Measured properties

composition, source, density [g/cm³]
"Ba4LaGe3SbSe13 (monoclinic, calculated from X-ray cell)", experimental, 5.3
Mg (293 K), experimental, 1.8